- Si (mean value over 1.1-6 um): refractive index (experimental) 3.5